Measured properties

When NaCl (approximate, exciton absorption not clearly separated, optical absorption) is measured, the band gap is 8.5 eV.
Researchers measured AlSb (intrinsic, 300 K) and found that its band gap is 1.6 eV.
Researchers measured Mg2SnS4 (orthorhombic, approximate) and found that its band gap is 2.0 eV.
Researchers measured BiOI (PbFCl type, approximate) and found that its band gap is 1.8 eV.
When SiC (6H, average over anisotropy, 300 K) is measured, the band gap is 3.0 eV.
Researchers measured ZrS2 (bulk) and found that its band gap is 1.7 eV.
Researchers measured CuGaS2 (chalcopyrite, direct, 298 K) and found that its band gap is 2.4 eV.
Researchers measured C (diamond, 298 K) and found that its band gap is 5.5 eV.
When TlGaSn2Se6 (trigonal) is measured, the band gap is 1.9 eV.
When SnTe (direct, 0 K) is measured, the band gap is 0.3 eV.
When PbO (orthorhombic, indirect, 300 K) is measured, the band gap is 2.7 eV.
When CdFe2O4 is measured, the band gap is 2.3 eV.